Measured properties

Ag (for S, 877 to 1025 K) was studied experimentally, and its diffusion prefactor D0 equals 0.00234 cm²/s.